Measured properties

Researchers measured InSe (γ, along c) and found that its electron mass is 0.081 m_e.

Researchers measured ZnO (bare mass, polaron effect removed) and found that its electron mass is 0.25 m_e.

When In0.53Ga0.47As (300 K) is measured, the electron mass is 0.043 m_e.

When ZnSe (polaron mass) is measured, the electron mass is 0.147 m_e.

When InSb (Γ conduction band minimum) is measured, the electron mass is 0.013 m_e.

Researchers measured Ge (cyclotron mass, light electron branch, along [111], 1 K) and found that its electron mass is 0.08152 m_e.

When InP (averaged effective mass) is measured, the electron mass is 0.077 m_e.

When Si (density-of-states (averaged over bands)) is measured, the electron mass is 1.1 m_e.

Researchers measured SiC (6H, longitudinal) and found that its electron mass is 2 m_e.

Researchers measured InSb (Gamma6 band edge) and found that its electron mass is 0.0139 m_e.

Researchers measured GaAs (zincblende, conduction band bottom) and found that its electron mass is 0.063 m_e.

When SiC is measured, the electron mass is 0.72 m_e.

Researchers measured PbBi4Te7 (P-3m1, strongly degenerate n-type) and found that its electron mass is 0.29 m_e.

When InP (k = 0 minimum) is measured, the electron mass is 0.073 m_e.

When PbSe (density-of-states, approximate) is measured, the electron mass is 0.3 m_e.

Researchers measured SiC (α, 300 K) and found that its electron mass is 0.6 m_e.

When CdIn2Te4 (approximate, nearly independent of composition across the CdIn2Se4-CdIn2Te4 alloys) is measured, the electron mass is 0.15 m_e.

Researchers measured GaAs (F-43m, zincblende, density-of-states, band edge, recommended value, 0 K) and found that its electron mass is 0.067 m_e.

When GaAs (density-of-states, 300 K) is measured, the electron mass is 0.0635 m_e.

When PbTe (300 K) is measured, the electron mass is 0.05 m_e.

Researchers measured GaAs (cubic) and found that its electron mass is 0.0662 m_e.

Researchers measured InAs (from low-temperature measurements) and found that its electron mass is 0.023 m_e.

When InAs (F-43m, zinc blende, conduction band minimum at Gamma) is measured, the electron mass is 0.026 m_e.

Researchers measured Sn (Fd-3m, gray tin (alpha), density-of-states, Gamma8 band, 1.3 K) and found that its electron mass is 0.0236 m_e.